Values from experiment

- KF (Fm-3m, rock salt, adiabatic, from single-crystal constants, 298 K): bulk modulus (experimental) 31.13 GPa
- CaF2 (cubic, 140 K): bulk modulus (experimental) 93 GPa
- Al2O3 (ceramic, nominal 99.5% Al2O3, specific gravity 3.89, 298 K): bulk modulus (experimental) 228 GPa
- SiO2 (amorphous, 298 K): bulk modulus (experimental) 37.8 GPa
- Mg1.68Fe0.32SiO4 (wadsleyite (β)): bulk modulus (experimental) 164 GPa
- Ta (Im-3m, polycrystal, bcc): bulk modulus (experimental) 193 GPa
- V (298 K): bulk modulus (experimental) 160.83 GPa
- Pb: bulk modulus (experimental) 45 GPa
- Al2SiO5 (kyanite, 298 K): bulk modulus (experimental) 191.3 GPa
- Mg(OH)2 (brucite): bulk modulus (experimental) 42 GPa
- RbAl(SO4)2(H2O)12 (alum, from single-crystal elastic constants, 298 K): bulk modulus (experimental) 15.3 GPa
- Al2O3 (R-3c, corundum): bulk modulus (experimental) 252 GPa